Experimental results

composition, source, superconducting temperature [K]
"MgB2 (approximate, rounded value)", measured, 40
LuNi2B2C, measured, 16.1
Tl2Ba2Ca2Cu3O10 (tetragonal Tl-2223), measured, 125
GdBa2Cu2.775Zn0.225O6.96, measured, 35
Nb15Mo32.5Ru32.5Rh10Pd10 (hexagonal), measured, 6.19
NbNi2Ga (Heusler), measured, 1.54
"NdMo6Se8 (R-3, Chevrel)", measured, 8.4
"Tl0.30WO3 (hexagonal tungsten bronze, onset)", measured, 1.58
"Bi2Sr2CaCu2O8 (representative value, dominant lower-Tc phase)", measured, 84
"Tm1.2Mo6S8 (R-3, Chevrel)", measured, 2.1
"YBa2Cu3O7 (Y123, approximate, slightly oxygen deficient)", measured, 90
YBa2Cu3O6.5 (Y123), measured, 58
"Cu3.1Mo6S8 (low-temperature modification, low copper limit)", measured, 6.4
CoU (distorted CsCl type), measured, 1.7
HfV2, measured, 9.6
"Bi3Rh (orthorhombic, NiBi3 type)", measured, 3.2
"LaRhSi2 (CeNiSi2 type, oC16)", measured, 3.42
NbN, measured, 14.3
Nb0.75Ti0.15Zr0.10, measured, 9.7
"Mo3Se3Tl (P63/m, Fe3Te3Tl type)", measured, 4
"NdRh4B4 (upper end of transition width, zero pressure)", measured, 5.307
"SrTiO3 (oxygen-deficient, n-type)", measured, 0.4
"YBa2Cu4O8 (zero field, from 3D-XY critical fluctuation fit)", measured, 78
"Hg0.7Pb0.3Ba2Ca2Cu3O8 (film, zero resistance)", measured, 113